Reported measurements

formula, source, density [g/cm³]
"Mn (α, 293 K)", experimental, 7.5
"Rb3(AlS2)3(GeS2)7 (calculated from X-ray cell, 190 K)", experimental, 2.9
"PrSi2 (tetragonal, theoretical density)", experimental, 5.6
"Ca3PbZn4(SiO4)4 (P21/m, esperite, measured specific gravity)", experimental, 4.3
Mg2Al4Si5O18 (cordierite (beta)), experimental, 2.6
"Na2Mg(CO3)2 (R-3, eitelite)", experimental, 2.7
"P (α white, 293 K)", experimental, 1.8
CaTiSiO5 (titanite), experimental, 3.5